compound & method & bond length [Å] \\
\hline
Na2CuF4 (P21/c, shortest of three distinct Cu-F distances, for Cu-F) & experiment & 1.901 \\
Os (for Os-Os) & experiment & 2.67 \\
TlTe (I4/mcm, W5Si3 derivative, shortest Te-Te, for Te-Te) & experiment & 3.09 \\
Ga2O3 (C2/m, β, Ga(1)-O(3) bond, tetrahedral Ga, for Ga-O) & experiment & 1.85 \\